| compound | piezoelectric coefficient d33 [pC/N], measured |
|---|---|
| AgGaGeS4 (effective coefficient, 302 K) | 9.6 |
| Bi0.70Ba0.30Fe0.65Ti0.325Zn0.025O3 (ceramic, perovskite, doped with 1 mol% MnO2) | 139 |